Laboratory data

When In (film, vapour-condensed at 300 K) is measured, the superconducting temperature is 3.37 K.

When Sn (β, white) is measured, the superconducting temperature is 3.722 K.

When H0.33Nb0.67 (cubic, bcc) is measured, the superconducting temperature is 7.28 K.

Researchers measured Nb3Sb (Pm-3n, A15, highest reported, composition may deviate from 3:1) and found that its superconducting temperature is 2.2 K.

Researchers measured LaIr5 (P6/mmm, D2d) and found that its superconducting temperature is 2.13 K.

When Pb (natural isotopic composition) is measured, the superconducting temperature is 7.193 K.

When Ba2YCu3O7 (213, optimal oxygen content) is measured, the superconducting temperature is 92 K.

Researchers measured Ho(Rh0.3Ir0.7)4B4 and found that its superconducting temperature is 1.6 K.